{"formula": "PbS (at 500 nm)", "source": "measured", "refractive index": 3.9}
{"formula": "Ag (at 248 nm)", "source": "measured", "refractive index": 1.3}